- Mn2GeS4 (Pnma, orthorhombic): magnetic order (lab-measured) antiferromagnetic
- TbAu2In: magnetic order (lab-measured) antiferromagnetic
- Fe2O3 (powder, γ, acicular recording particles): magnetic order (lab-measured) ferrimagnetic
- FeBO3: magnetic order (lab-measured) antiferromagnetic
- Fe3GeTe2 (two-dimensional, metallic): magnetic order (lab-measured) ferromagnetic
- CaMnO3 (perovskite, G-type): magnetic order (lab-measured) antiferromagnetic
- BiFeO3 (R3c, rhombohedral distorted perovskite, incommensurate spin modulation, period about 62 nm): magnetic order (lab-measured) antiferromagnetic
- Ni3Al (weakly ferromagnetic): magnetic order (lab-measured) ferromagnetic
- CaFe2As2 (spin-density wave): magnetic order (lab-measured) antiferromagnetic
- MnPt (P4/mmm, tetragonal): magnetic order (lab-measured) antiferromagnetic
- UCu5Sn (P63/mmc, CeNi5Sn type): magnetic order (lab-measured) ferrimagnetic
- CeTl3 (Pm-3m, AuCu3 type): magnetic order (lab-measured) antiferromagnetic
- SmCu3Mn4O12 (Im-3, A-site-ordered perovskite): magnetic order (lab-measured) ferrimagnetic
- Ba2Cu2.5Li0.5O4Cl2 (polycrystal, Cu(1) sublattice): magnetic order (lab-measured) antiferromagnetic
- Mn2P2O7 (polycrystal): magnetic order (lab-measured) antiferromagnetic
- Ce2.872S4: magnetic order (lab-measured) ferromagnetic
- CeTe (Fm-3m, NaCl type, type II): magnetic order (lab-measured) antiferromagnetic
- FeS (cubic, orthorhombic below the Néel temperature): magnetic order (lab-measured) antiferromagnetic
- MnSe (α): magnetic order (lab-measured) antiferromagnetic
- LaMnOAs: magnetic order (lab-measured) antiferromagnetic
- LaBaCo2O5.5 (ordered oxygen-deficient perovskite, weak ferromagnetic-like component persists at low temperature): magnetic order (lab-measured) antiferromagnetic
- FeBr2 (P-3m1, A-type): magnetic order (lab-measured) antiferromagnetic
- MnGeO3: magnetic order (lab-measured) antiferromagnetic
- Ho (conical ferromagnetic): magnetic order (lab-measured) ferromagnetic